Measured properties

Q: What density has been measured for Na0.52WO3 (cubic, X-ray density)?
A: 7.218 g/cm³.

Q: What density has been measured for Au0.927Cr0.073?
A: 17.7 g/cm³.

Task: give the experimental result for BaMn8O16 (P21/c, hollandite, monoclinic, natural mineral).
Answer: density 4.94 g/cm³

Task: give the experimental result for Mn(BF4)2(H2O)6 (hexagonal).
Answer: density 1.982 g/cm³

Q: What density has been measured for Al2SiO5 (sillimanite (fibrolite))?
A: 3.25 g/cm³.

Task: give the experimental result for Na2SO3(H2O)7 (293 to 298 K).
Answer: density 1.54 g/cm³

Q: What density has been measured for SiC (moissanite)?
A: 3.22 g/cm³.

Q: What density has been measured for MoCl5 (given as specific gravity)?
A: 2.93 g/cm³.

Q: What density has been measured for U (α, orthorhombic)?
A: 19.16 g/cm³.

Task: give the experimental result for Pb2(SO4)O (C2/m, lanarkite).
Answer: density 6.92 g/cm³

Q: What density has been measured for HfC0.97 (Fm-3m, NaCl type)?
A: 12.67 g/cm³.

Q: What density has been measured for NH4Br (solid, 298 K)?
A: 2.4 g/cm³.